Reported measurements

Zn (for Au, in the basal plane, 588 to 688 K) was studied experimentally, and its activation energy of diffusion equals 124.3 kJ/mol.

As measured, Ag (high-temperature term of two-exponential fit, for Ag, 594 to 1228 K) is found to have an activation energy of diffusion of 218 kJ/mol.

Al (Fm-3m, fcc, for Al) was studied experimentally, and its activation energy of diffusion equals 126 kJ/mol.

As measured, Au (fcc, for Ag) is found to have an activation energy of diffusion of 154.66 kJ/mol.

As measured, Cr0.047Ni0.953 (polycrystal, for Cr, 1223 to 1473 K) is found to have an activation energy of diffusion of 292.1 kJ/mol.

As measured, Ti0.869Fe0.131 (for Fe, 1123 to 1373 K) is found to have an activation energy of diffusion of 243.3 kJ/mol.

U (γ, chemical diffusion, for Sr, 1073 to 1273 K) was studied experimentally, and its activation energy of diffusion equals 196.9 kJ/mol.

Zn (for In, 544 to 686 K) was studied experimentally, and its activation energy of diffusion equals 79.97 kJ/mol.